Experimental results

compound & method & unit cell \\
\hline
BaCl2 (Fm-3m, fluorite) & experiment & a = 7.311 Å \\
RhNbO4 & experiment & a = 4.695 Å, c = 3.02 Å \\
AgFe3(SO4)2(OH)6 (R-3m, argentojarosite) & experiment & a = 7.347 Å, c = 16.58 Å \\
Cd4GeSe6 (monoclinic) & experiment & b = 7.402 Å \\
ThPb (tetragonal) & experiment & a = 4.545 Å, c = 5.644 Å \\
ScC (hexagonal) & experiment & a = 5.46 Å, c = 10.24 Å \\
ZrB12 (UB12 type) & experiment & a = 7.408 Å \\
Mo2B5 (hexagonal) & experiment & c = 20.937 Å \\
SmCrO3 (orthorhombic) & experiment & a = 5.372 Å, b = 5.502 Å, c = 7.656 Å \\
Zn3(PO4)2 (α) & experiment & a = 8.14 Å, b = 5.63 Å, c = 15.04 Å \\
WCo3 (P63/mmc, Ni3Sn type (D0_19)) & experiment & a = 5.13 Å, c = 4.13 Å \\
Ho3Ni7B2 (P63/mmc, 298 K) & experiment & a = 5.063 Å \\